According to lab measurements, YB6 (cubic, theoretical (X-ray) density) has a density of 3.72 g/cm³.
In the laboratory, Cu2ZnGeS4 (orthorhombic) shows a density of 4.35 g/cm³.
According to lab measurements, Ca3N2 has a density of 2.67 g/cm³.
In the laboratory, NH4Cl (solid, cubic, 300 K) shows a density of 1.531 g/cm³.
In the laboratory, Na2SO4 (approximate, 298 K) shows a density of 2.7 g/cm³.
In the laboratory, Lu shows a density of 10 g/cm³.
In the laboratory, PtSb0.73Bi0.27 (stumpflite, calculated from X-ray cell) shows a density of 13.52 g/cm³.
In the laboratory, CdF2 (293 K) shows a density of 6.382 g/cm³.
According to lab measurements, SnO2 (α, tetragonal, 293 K) has a density of 7.01 g/cm³.
In the laboratory, SiO2 (β-tridymite, 678 K) shows a density of 2.1917 g/cm³.
In the laboratory, Mg3(BO3)2 (kotoite) shows a density of 3.04 g/cm³.
In the laboratory, CuAl6(PO4)4(OH)8(H2O)4 (turquoise, specific gravity of mineral) shows a density of 2.7 g/cm³.